Laboratory data

[measured] Yb: Debye temperature = 120.15 K
[measured] Al (moderate-temperature value): Debye temperature = 394 K
[measured] ZnSnAs2 (I-42d, chalcopyrite): Debye temperature = 271 K
[measured] Ba8Zn8Ge38 (slow cooled, diffraction): Debye temperature = 279 K
[measured] CaCO3 (R-3c, calcite, Hill average from single-crystal elastic constants, elastic, 298 K): Debye temperature = 494.5 K
[measured] Ba (mostly from low-temperature calorimetry): Debye temperature = 110 K
[measured] Ba8In15.6Ge28.2Sn2.2 (type-I clathrate, calorimetric): Debye temperature = 203 K
[measured] Nb3Al: Debye temperature = 290 K